Values from experiment

[measured] Te (at 1000 nm): reflectance = 50 %
[measured] Au (at 420 nm, native gold): reflectance = 34.4 %